Laboratory data

compound	unit cell (measured)
Pb2Hg (face-centred tetragonal)	a = 4.972 Å, c = 4.503 Å